Laboratory data

formula & method & density [g/cm³] \\
\hline
K2Mg(SeO4)2(H2O)6 & experiment & 2.36 \\